- Ti0.4V0.5Ta0.1: superconducting temperature (experimental) 6.7 K
- La1.7Bi0.1Sr0.2CuO4 (tetragonal, midpoint, quenched in air from 1000 C, oxygen content nominal (4-y)): superconducting temperature (experimental) 42 K